Laboratory data

IrF6 (for Ir) was studied experimentally, and its hyperfine field equals 185 T.